CuGaSe2 (film, Cu-poor, Cu/Ga = 0.93) | experimental | band gap 1.68 eV
Mg2NiH4 (powder, low-temperature monoclinic, resistivity and reflection) | experimental | band gap 1.68 eV
GaTe (298 K) | experimental | band gap 1.66 eV
AgGaSe2 (I-42d, chalcopyrite, 298 K) | experimental | band gap 1.66 eV
Ta2O5 (approximate value) | experimental | band gap 4.1 eV
ZnS (bulk (large) crystals) | experimental | band gap 3.7 eV
CuInS2 (bulk) | experimental | band gap 1.55 eV
AgCl (indirect, 300 K) | experimental | band gap 2.99 eV
InAs (zero-temperature limit, 0 K) | experimental | band gap 0.42 eV
CuInS2 (film, chalcopyrite, spray-pyrolysed) | experimental | band gap 1.3 eV
SnO2 | experimental | band gap 3.45 eV
ZnO (film, solar cell window layer) | experimental | band gap 3.2 eV
CdSe (polycrystal, direct) | experimental | band gap 1.73 eV
Bi2O3 (approximate) | experimental | band gap 2.8 eV
Si0.8Ge0.2 (film, layer on Si(100)) | experimental | band gap 1.0 eV
TiO2 (I41/amd, anatase, bulk, from 385 nm absorption edge) | experimental | band gap 3.2 eV